| compound | transverse speed of sound [km/s], experimental |
|---|---|
| H2O (polycrystal, ice I, ice frozen slowly in brass tube, 0.81 kHz, 258 to 268 K) | 1.914 |
| Mg2SiO4 (Fd-3m, ringwoodite, isotropic aggregate, 298 K) | 5.78 |
| Na0.91Ca0.09Al1.09Si2.91O8 (plagioclase, displacement along [1-10], along [110]) | 3.69 |
| Mg2SiO4 (forsterite, displacement along [0-11], along [011]) | 4.727 |
| MgAl5.2O8.8 (Fd-3m, spinel, along [001]) | 6.598 |
| Mg0.4Fe1.6SiO4 (Pnma, polycrystal, olivine structure, bulk density 4.17 g/cm3) | 3.66 |
| Sr(NO3)2 (along [111], 293 K) | 2.12 |
| C60 (likely solvated crystals) | 2.1 |